Values from experiment

Experiment gives Al2O3 (500 K) an elastic constant C11 of 490.61 GPa.